Reported measurements

Yb0.882Fe4Sb12 (filled skutterudite) | measured | magnetic order ferromagnetic
CeRh2Si2 | measured | magnetic order antiferromagnetic